The band gap of Hg₂Cl₂ is 3.5 eV.

The accepted value for the band gap of Hg₂Nb₂O₇ is around 1.8 eV.